Measured properties

## Al2O3 (ceramic, 99.5% purity)
Experimental results
breakdown field: 0.24 MV/cm

## GaN (highest reported critical field)
Experimental results
breakdown field: 3.75 MV/cm

## GaAs (n-type, doping 1e17 cm-3)
Experimental results
breakdown field: 0.64 MV/cm

## SiO2 (amorphous, film, deposited)
Experimental results
breakdown field: 10 MV/cm

## AlN (film, polycrystalline laser CVD film)
Experimental results
breakdown field: 3 MV/cm

## Si3N4 (amorphous, film, CVD or sputtered)
Experimental results
breakdown field: 10 MV/cm

## MgAl2O4 (ceramic, spinel, typical dielectric strength, depends on sample thickness and flaws)
Experimental results
breakdown field: 0.119 MV/cm

## Al2O3 (film)
Experimental results
breakdown field: 6.2 MV/cm

## Al2O3 (film, plasma oxidation)
Experimental results
breakdown field: 2 MV/cm

## Al2O3 (ceramic, substrate of density 3.6 g/cm3, 50 Hz)
Experimental results
breakdown field: 0.15 MV/cm

## AlN (film, partially amorphous (about 30%), grown at 325 C on SiC, MIS capacitor, forward gate bias)
Experimental results
breakdown field: 6.8 MV/cm

## SiO2 (amorphous, film, approximate; PECVD film on n-type 4H-SiC, annealed in N2O at 1150 C, 298 K)
Experimental results
breakdown field: 9 MV/cm

## NaCl (at 1060 nm, optical breakdown, 1.06 um laser, 10 ns pulse)
Experimental results
breakdown field: 2 MV/cm

## SiC (P63mc, film, 6H, maximum field at avalanche breakdown of epitaxial p-n junction, n-type about 4e17 cm-3, along c, 300 K)
Experimental results
breakdown field: 3 MV/cm

## ZrSiO4 (I41/amd, zircon)
Experimental results
breakdown field: 0.1 MV/cm

## C (Fd-3m, diamond)
Experimental results
breakdown field: 5 MV/cm